Experimental results

[experimental] TiS3: unit cell = b = 3.4 Å, c = 8.78 Å
[experimental] Y3NbO7 (pyrochlore-type cell, probably defect fluorite structure): unit cell = a = 10.49 Å
[experimental] Rb3H(SeO4)2: unit cell = a = 10.475 Å, b = 6.09 Å, c = 15.418 Å
[experimental] FeCO3 (R-3c, powder, siderite, natural mineral in iron ore): unit cell = a = 4.69 Å, c = 15.42 Å
[experimental] Al3C2B48 (orthorhombic, c = 5.08 A modification, twinned low-temperature form): unit cell = a = 12.34 Å, b = 12.63 Å, c = 5.08 Å
[experimental] MnFe4(PO4)3(OH)5 (frondellite): unit cell = a = 13.89 Å, b = 17.01 Å, c = 5.21 Å
[experimental] Rb (Im-3m, bcc): unit cell = a = 5.69 Å
[experimental] Mg3Pr (cubic): unit cell = a = 7.37 Å
[experimental] Ba(In0.5U0.5)O3 (Fm-3m, (NH4)3FeF6 type ordered perovskite): unit cell = a = 8.52 Å
[experimental] LaEr3S6 (monoclinic): unit cell = a = 10.95 Å, b = 11.26 Å, c = 3.98 Å
[experimental] NpOS (P4/nmm, tetragonal): unit cell = a = 3.824 Å, c = 6.654 Å
[experimental] CsFeSiO4 (powder, ABW type, Pc21n setting): unit cell = a = 9.586 Å, b = 5.554 Å, c = 9.048 Å
[experimental] IrLu (Pm-3m, CsCl type): unit cell = a = 3.33 Å
[experimental] B13C2: unit cell = a = 5.67 Å, c = 12.19 Å
[experimental] Ni2MnGa (Fm-3m, austenite): unit cell = a = 5.78 Å
[experimental] FeO(OH) (goethite, orthorhombic): unit cell = a = 4.596 Å, b = 9.957 Å, c = 3.021 Å